Experimental results

formula & method & formation enthalpy [kcal/mol] \\
\hline
ZnS & experiment & -45.9 \\